Laboratory data

As measured, Li0.5Mg0.2Cr1.25Fe1.117O4 (ceramic, spinel, octahedral B site, for Fe, 77 K) is found to have a hyperfine field of 50.2 T.

Sr0.7Nd0.3Fe9.7Co0.3O19 (P63/mmc, powder, magnetoplumbite, 4f1 site, nominal Fe-deficient composition, for Fe, 298 K) was studied experimentally, and its hyperfine field equals 49.1 T.